Values from experiment

According to lab measurements, Lu (P63/mmc, hcp) has a density of 9.841 g/cm³.
In the laboratory, Be3Al2Si6O18 (beryl, minimum alkali content) shows a density of 2.66 g/cm³.